Measured properties

MgO (self-diffusion, for O, 1523 to 2073 K) by measurement -> diffusion prefactor D0 2.5e-06 cm²/s
Si (for Al, 1298 to 1448 K) by measurement -> diffusion prefactor D0 1.8 cm²/s
Si (for Sn, 1323 to 1567 K) by measurement -> diffusion prefactor D0 32 cm²/s
Al (interdiffusion, 0.5 at.% Ag, for Ag, 773 to 868 K) by measurement -> diffusion prefactor D0 0.21 cm²/s
P (α, self-diffusion, plastic crystal, for P) by measurement -> diffusion prefactor D0 4e+09 cm²/s
ZnS (for Cu, 523 to 1473 K) by measurement -> diffusion prefactor D0 0.00043 cm²/s
Ti (polycrystal, β, high-energy term of two-exponential fit, for Nb, 1273 to 1923 K) by measurement -> diffusion prefactor D0 9.5 cm²/s
Ag0.72Cd0.28 (for Ag, 773 to 1173 K) by measurement -> diffusion prefactor D0 0.16 cm²/s